Experimental results

Q: What unit cell has been measured for Co7W6 (R-3m, μ, D85, W6Fe7 type)?
A: a = 4.73 Å, c = 25.5 Å.

Q: What unit cell has been measured for BaCO3 (aragonite)?
A: a = 5.266 Å, b = 8.852 Å.

Q: What unit cell has been measured for NH4Mn0.125Zn0.875F3 (NH4MnF3-NH4ZnF3 solid solution series)?
A: a = 4.134 Å.

Task: give the experimental result for P14Pt72Tl14 (P4/mmm, powder, AsPd5Tl type).
Answer: unit cell a = 3.952 Å, c = 7.079 Å

Q: What unit cell has been measured for DyOCl (P4/nmm, PbFCl type)?
A: a = 3.92 Å.

Task: give the experimental result for Fe0.1V0.9H0.35 (body-centred orthorhombic (uncertain)).
Answer: unit cell a = 2.97 Å, b = 3.08 Å, c = 3.31 Å

Task: give the experimental result for BC2N (cubic).
Answer: unit cell a = 3.599 Å

Q: What unit cell has been measured for CsMnCl3 (hexagonal)?
A: a = 7.288 Å, c = 27.44 Å.

Q: What unit cell has been measured for Cu3YSe3 (trigonal, Cu2Gd2/3Se2 type)?
A: a = 4.038 Å, c = 6.597 Å.

Task: give the experimental result for UAl2Si2 (Pm-3m, AuCu3 type, partly disordered, different sample).
Answer: unit cell a = 4.163 Å

Task: give the experimental result for Nd2Fe13Co4 (R-3m, Th2Zn17 type).
Answer: unit cell a = 8.56 Å, c = 12.507 Å

Task: give the experimental result for LiI(H2O)3 (P63/mmc).
Answer: unit cell a = 7.491 Å, c = 5.486 Å

Q: What unit cell has been measured for SiC (R3m, hexagonal, Mod. I)?
A: a = 3.095 Å, c = 37.95 Å.

Task: give the experimental result for ZnSnAs2 (F-43m, sphalerite, high-temperature form, 298 K).
Answer: unit cell a = 5.851 Å

Task: give the experimental result for CaSnO3 (orthorhombic perovskite, Pbnm setting).
Answer: unit cell a = 5.532 Å, b = 5.681 Å, c = 7.906 Å

Q: What unit cell has been measured for Nb2O5 (T, orthorhombic)?
A: b = 3.66 Å.

Task: give the experimental result for ThO2.
Answer: unit cell a = 5.6 Å

Q: What unit cell has been measured for IrSb2 (arsenopyrite, 298 K)?
A: a = 6.58 Å.

Task: give the experimental result for Be2Mo (P63/mmc, C14).
Answer: unit cell a = 4.43 Å, c = 7.34 Å

Q: What unit cell has been measured for K (Im-3m, bcc, 293 K)?
A: a = 5.328 Å.

Q: What unit cell has been measured for TiAu2?
A: a = 3.43 Å.

Task: give the experimental result for SnSe2 (P-3m1, CdI2 type (C6)).
Answer: unit cell a = 3.799 Å

Task: give the experimental result for Sn3BrF5.
Answer: unit cell a = 4.27 Å, b = 12.7 Å, c = 12.7 Å

Q: What unit cell has been measured for Hf (hexagonal)?
A: a = 3.19 Å.